Q: What formation enthalpy has been measured for KCN?
A: -113.1 kJ/mol.

Q: What formation enthalpy has been measured for CaI2 (hexagonal, 298 K)?
A: -533 kJ/mol.

Task: give the experimental result for Sn (grey, relative to white tin, 298 K).
Answer: formation enthalpy -2.09 kJ/mol

Task: give the experimental result for NiS (millerite, 298.15 K).
Answer: formation enthalpy -84.868 kJ/mol

Q: What formation enthalpy has been measured for ZrH1.98?
A: -161.1 kJ/mol.

Q: What formation enthalpy has been measured for H2O (ice, 298 K)?
A: -292.72 kJ/mol.

Task: give the experimental result for Fe(OH)2 (298 K).
Answer: formation enthalpy -572.7 kJ/mol

Q: What formation enthalpy has been measured for MgSiO3 (Pbca, orthoenstatite, 298 K)?
A: -1546.3 kJ/mol.

Q: What formation enthalpy has been measured for CF1.125 ((CF)n graphite fluoride, 298 K)?
A: -195.73 kJ/mol.

Task: give the experimental result for Hg2SO4 (298 K).
Answer: formation enthalpy -741.99 kJ/mol

Task: give the experimental result for Pb2SiO4 (crystalline, 298.16 K).
Answer: formation enthalpy -1309 kJ/mol

Task: give the experimental result for GeP (298.15 K).
Answer: formation enthalpy -21 kJ/mol

Q: What formation enthalpy has been measured for SrSO4 (Pnma, celestine, 298 K)?
A: -1459 kJ/mol.

Task: give the experimental result for Pb5Bi18Se32 (298 K).
Answer: formation enthalpy -1940 kJ/mol

Q: What formation enthalpy has been measured for K2CO3 (298 K)?
A: -1138 kJ/mol.

Task: give the experimental result for Na4P2O7(H2O)10 (monoclinic, 298 K).
Answer: formation enthalpy -6125 kJ/mol

Task: give the experimental result for HfN (298 K).
Answer: formation enthalpy -374 kJ/mol

Task: give the experimental result for Mn3N2 (tetragonal).
Answer: formation enthalpy -204.2 kJ/mol

Task: give the experimental result for Na2Mg3Al2Si8O22(OH)2 (glaucophane, 298 K).
Answer: formation enthalpy -11969 kJ/mol

Q: What formation enthalpy has been measured for BeCl2(NH3)4 (298.15 K)?
A: -1089.5 kJ/mol.

Task: give the experimental result for MoBr4.
Answer: formation enthalpy -293 kJ/mol

Task: give the experimental result for Ni5P2.
Answer: formation enthalpy -398 kJ/mol

Task: give the experimental result for ThCl4(H2O)7 (298 K).
Answer: formation enthalpy -3373 kJ/mol

Task: give the experimental result for SbOCl (298 K).
Answer: formation enthalpy -374 kJ/mol